Reported measurements

When Tl (low-temperature limit, calorimetric) is measured, the Debye temperature is 78.5 K. When Sc (limit T to 0 K, calorimetric) is measured, the Debye temperature is 346 K. When Te (hexagonal, from specific heat between θ/2 and θ, calorimetric) is measured, the Debye temperature is 180 K. When Y (hexagonal, determined at low temperature) is measured, the Debye temperature is 256 K. Researchers measured Nd (from specific heat at T near half the Debye temperature, calorimetric) and found that its Debye temperature is 150 K. When CaF2 (Fm-3m, fluorite type, from low-temperature heat capacity, calorimetric) is measured, the Debye temperature is 510 K. When CuInTe2 is measured, the Debye temperature is 167 K. Researchers measured Pd (low-temperature limit, calorimetric) and found that its Debye temperature is 275 K.